Laboratory data

## NdCo12B6 (R-3m, SrNi12B6 type, 298 K)
Measured results
unit cell: c = 7.471 Å

## La0.5Tl0.5Fe12O19 (P63/mmc, magnetoplumbite, along a, 298 K)
Measured results
unit cell: a = 5.89 Å

## AuBe (P213, β, FeSi type (B20))
Measured results
unit cell: a = 4.67 Å

## Mn (P4132, β-Mn (A13))
Measured results
unit cell: a = 6.32 Å